Measured properties

Experiment gives ZnS (β) a Young's modulus of 82.5 GPa.

Experiment gives NiTi (Pm-3m, film, B2, superelastic film on aluminium alloy substrate) a Young's modulus of 95 GPa.

Experiments find that SnS has a Young's modulus of 39.6 GPa.

Experiments find that Be (grade I-70A) has a Young's modulus of 289 GPa.

Experiment gives Si (along [110]) a Young's modulus of 169.5 GPa.

Experiment gives Ag (along [100]) a Young's modulus of 43.5 GPa.

Experiment gives Ti (commercial-purity titanium) a Young's modulus of 119 GPa.

Experiment gives In a Young's modulus of 10.79 GPa.

Experiments find that SiC (ceramic, commercial dense grade, nil apparent porosity, 293 K) has a Young's modulus of 345 GPa.

Experiment gives Ge10Se90 (amorphous, 293 K) a Young's modulus of 12.1 GPa.

Experiment gives KPb2Cl5 (P21/c, E3, approximate) a Young's modulus of 27 GPa.

Experiments find that Fe (Im-3m, α (bcc), along [111]) has a Young's modulus of 273 GPa.

Experiment gives Mo (Im-3m, bcc) a Young's modulus of 328 GPa.

Experiment gives ZnS (polycrystal, cubic, polycrystal average from single-crystal data, 293 K) a Young's modulus of 87 GPa.

Experiment gives Si3N4 (ceramic, hot pressed, yttria-doped) a Young's modulus of 300 GPa.

Experiment gives Ni (polycrystal, commercially pure Nickel 200, 201, 75 K) a Young's modulus of 221 GPa.

Experiment gives Cu60Hf25Ti15 (amorphous, bulk metallic glass) a Young's modulus of 124 GPa.

Experiments find that Pt (commercial purity, 298 K) has a Young's modulus of 171 GPa.

Experiment gives MoS2 (monolayer, effective in-plane modulus, in the basal plane) a Young's modulus of 280 GPa.

Experiments find that Mg has a Young's modulus of 43.6 GPa.

Experiment gives SiC (ceramic, high purity) a Young's modulus of 460 GPa.

Experiment gives W0.733Re0.267 (polycrystal, bcc, vacuum melted, as wrought, 293 K) a Young's modulus of 410 GPa.

Experiment gives (ZrO2)0.98(Y2O3)0.02 (ceramic, tetragonal, TZP, 2 mol% Y2O3, minor cubic phase) a Young's modulus of 200 GPa.

Experiment gives Ba8Al16Ga2Si26P2 (polycrystal, clathrate, nominal composition) a Young's modulus of 102.55 GPa.

Experiment gives Al6Si2O13 (ceramic, mullite, sample density 2.77 g/cm3, not fully dense, 298 K) a Young's modulus of 127 GPa.

Experiments find that Tl has a Young's modulus of 8.1 GPa.

Experiments find that Ti0.86Mo0.14 (bcc) has a Young's modulus of 92 GPa.

Experiments find that Hf3AlN (ceramic) has a Young's modulus of 246 GPa.

Experiment gives SiC (P63mc, 4H, along [11-20]) a Young's modulus of 497 GPa.

Experiment gives ZrSiO4 (298 K) a Young's modulus of 195 GPa.

Experiments find that Al88Y2Ni10 (amorphous) has a Young's modulus of 71 GPa.

Experiment gives Al4.76Si1.24O9.62 (Pbam, mullite, isotropic average) a Young's modulus of 223.3 GPa.